Experiments find that Cu (mean over 0 to 100 C, 273 to 373 K) has a heat capacity of 24.1 J/(mol K).

Experiments find that S (monoclinic (S II, β), 299 K) has a heat capacity of 24.27 J/(mol K).

Experiments find that V2O4 (298 K) has a heat capacity of 125.1 J/(mol K).

Experiment gives Al (moderate temperatures, up to 400 F) a heat capacity of 24.8 J/(mol K).